Reported measurements

Se (γ) | measured | unit cell a = 4.36 Å, c = 4.96 Å
Ni63.7P0.4Sn35.9 (P63/mmc, Ni3Sn2 HT, InNi2 type, composition from microprobe) | measured | unit cell a = 4.13 Å, c = 5.2 Å
Pb3O4 (minium) | measured | unit cell a = 8.82 Å
Co21In2B6 (Fm-3m, Cr23C6 type (tau)) | measured | unit cell a = 10.58 Å
ZnTe (hexagonal high-temperature form, high-temperature form, above 430 C) | measured | unit cell a = 4.31 Å, c = 7.09 Å
Ba(Sr0.5Re0.5)O3 (tetragonal) | measured | unit cell a = 8.6 Å, c = 8.29 Å
Na2S (Fm-3m, anti-fluorite) | measured | unit cell a = 6.52 Å
YB2 (P6/mmm, AlB2 type) | measured | unit cell a = 3.29 Å, c = 3.83 Å
Er4Ir7Ge6 (Im-3m, U4Re7Si6 type) | measured | unit cell a = 8.29 Å
KC8 (~A9) | measured | unit cell a = 4.97 Å, c = 21.35 Å
La0.7Ca0.3MnO3 (film, pseudocubic, out-of-plane (00l), as-deposited on (100) LaAlO3, along c) | measured | unit cell c = 3.86 Å
(NH4)3Ga2(PO4)3 (monoclinic) | measured | unit cell b = 10.31 Å
Nd5Co19B6 (P6/mmm, 298 K) | measured | unit cell c = 16.65 Å
GaAs0.35Sb0.65 (homogeneously melted and annealed) | measured | unit cell a = 5.94 Å
Tl2O3 (Ia-3, D5_3 (bixbyite type)) | measured | unit cell a = 10.57 Å
In (I4/mmm, tetragonal A6) | measured | unit cell a = 4.58 Å, c = 4.94 Å
V2O5 (film, orthorhombic) | measured | unit cell a = 11.53 Å, b = 3.56 Å, c = 4.35 Å
HgS (F-43m, β, zincblende, 298 K) | measured | unit cell a = 5.84 Å
La0.987Ni5.026 | measured | unit cell a = 5.02 Å, c = 3.99 Å
Ni2Si (θ, hexagonal, phase stable above 981 C) | measured | unit cell a = 3.84 Å, c = 4.95 Å
NaPb18SbTe20 (cubic) | measured | unit cell a = 6.51 Å
Al3Fe (monoclinic) | measured | unit cell a = 15.49 Å, b = 8.08 Å, c = 12.48 Å
NiSi (orthorhombic) | measured | unit cell a = 5.62 Å, b = 5.18 Å, c = 3.34 Å
Nb3Sb (Pm-3n, A15) | measured | unit cell a = 5.26 Å